Reported measurements

Mn2SiO4 (tephroite (olivine), 298 K) | experimental | unit cell a = 4.91 Å, b = 10.6 Å, c = 6.26 Å
BiPO4 (high-temperature form) | experimental | unit cell a = 4.871 Å, b = 7.073 Å, c = 4.709 Å
UPt5 (F-43m, AuBe5 type) | experimental | unit cell a = 7.421 Å
CaCN2 (R-3m, CsCl2I type) | experimental | unit cell a = 3.67 Å, c = 14.85 Å
EuLiGe2 (CaLiGe2 type) | experimental | unit cell a = 8.174 Å, b = 3.977 Å, c = 10.988 Å
Cu2S (chalcocite) | experimental | unit cell a = 15.246 Å, b = 11.884 Å, c = 13.494 Å
YbH2.7 (β (cubic, fluorite-derived), 300 K) | experimental | unit cell a = 5.178 Å
(SnSe)1.15(V1.38Se2)5 (film, VSe2 sublattice of misfit layer compound) | experimental | unit cell a = 3.398 Å
Ge (Fd-3m, powder, diamond cubic (cF8-C), secondary phase in Lu-Li-Ge alloy) | experimental | unit cell a = 5.655 Å
KCa2AlSi7O17(OH)2(H2O)6 (hydrodelhayelite) | experimental | unit cell a = 6.648 Å, b = 23.846 Å, c = 7.073 Å
TiCr2 (Fd-3m, α, C15, MgCu2 type) | experimental | unit cell a = 6.957 Å
ZnS (R3m, 15R) | experimental | unit cell a = 3.83 Å, c = 46.84 Å